compound, source, core-level binding energy [eV]
"SnO2 (film, 3d3/2, for Sn)", experimental, 495.28
"Cu(NH3)4SO4(H2O) (2p3/2, higher of two listed lines, for Cu)", experimental, 933.9
"Au (film, 4f7/2, relative to Fermi level, calibration reference value, for Au)", experimental, 83.7
"Ba0.9La0.1MnO3 (powder, 2H hexagonal perovskite, O 1s, lattice oxygen component; minor secondary phases present, for O)", experimental, 529
"Sr2TiO4 (powder, O 1s, perovskite-layer oxygen component; calcined at 1100 °C, traces of sulfur, for O)", experimental, 529.2
"VO2 (V 2p3/2, for V)", experimental, 516.2
"MgO (film, 1s, for Mg)", experimental, 1303.2
"Yb (5p3/2, for Yb)", experimental, 23.7
"U (5d3/2, for U)", experimental, 103
"FeS (mackinawite, 2p1/2, for S)", experimental, 163.02
"LiNi0.5Mn0.5O2 (layered, 2p3/2, Mn3+, for Mn)", experimental, 641.1
"KOsO3N (3p, charging-corrected, relative to vacuum, for K)", experimental, 21.7